Values from experiment

Sc (close-packed hexagonal) | measured | Poisson's ratio 0.269
Zr0.87Ce0.13O2 (P42/nmc, ceramic, tetragonal, 95% dense) | measured | Poisson's ratio 0.307